| compound | saturation moment per atom [μB], experimental |
|---|---|
| Ni0.879Pd0.121 | 0.6 |
| Y2Fe17 (P63/mmc, Th2Ni17 type, 4.2 K) | 1.85 |
| CoFe2O4 (spinel) | 0.543 |
| Ni2MnSn (Fm-3m, L2_1 Heusler) | 0.995 |
| Ce3Co11B4 (P6/mmm, 20 K) | 0.271 |
| LaTiO3 (weak ferromagnet, 4.2 K) | 0.0014 |
| Fe90N10 (α', 0 K) | 2.23 |
| Co1.1Mn1.9O4 (spinel, canted moments) | 0.071 |
| Fe (bcc α) | 2.2 |
| NiFe1.25Al0.75O4 (Fd-3m, spinel, quenched from 1623 K, 0 K) | 0.0829 |
| Gd5Pd2 | 4.93 |
| Ho3Fe5O12 (Ia-3d, garnet) | 0.76 |
| Pr2Fe17C2.5 (R-3m, Th2Zn17 type, C content approximate, 4.2 K) | 1.6 |
| FeCr2S4 (spinel) | 0.214 |
| Sr2FeMoO6 (polycrystal, tetragonal double perovskite, slight Fe/Mo disorder, annealed 1300 C) | 0.36 |
| UNi2 (P63/mmc, polycrystal, C14 Laves, from approach to saturation fit, 5 K) | 0.0433 |
| Sr1.95Na0.02FeMoO6 (I4/m, polycrystal, double perovskite, tetragonal I4/m, 83.57% Fe/Mo order, Na content by ICP, 5 K) | 0.282 |
| Cr3As2 (tetragonal, extrapolated to 0 K) | 0.228 |
| Dy (low-temperature saturation in applied field, 0 K) | 10.33 |
| Fe0.36Co0.64Si | 0.055 |
| Tb0.16Y0.64Sm0.2Fe2 (4.2 K) | 0.8 |
| Co (hcp) | 1.715 |
| DyNi2Fe2B (at 7.5 T, 4.2 K) | 0.65 |
| MnFe0.6Ga1.4O4 (spinel, quenched) | 0.0929 |
| Mn0.5Zn0.5Fe2O4 (spinel) | 0.857 |
| YCo4B (from saturation magnetization, per Co atom, 4.2 K) | 0.44 |
| Pd2F6 (4.2 K) | 0.225 |
| La0.6Pb0.4MnO3 (extrapolated to 0 K, 0 K) | 0.736 |
| Fe0.938Au0.062 | 2.08 |
| FeF2 (amorphous, film, approximate; saturated at high field, below 21 K) | 1.3 |
| MnSi (spontaneous moment from magnetization) | 0.2 |
| CsFeF3 (6H) | 0.262 |